Values from experiment

According to lab measurements, Fe (Im-3m, α, bcc, bulk self-diffusion, for Fe) has an activation energy of diffusion of 251 kJ/mol.

According to lab measurements, Mo (for O, 433 K) has an activation energy of diffusion of 130 kJ/mol.